Experimental results

compound, source, formation enthalpy [kcal/mol]
HPO3 (298 K), measured, -228.2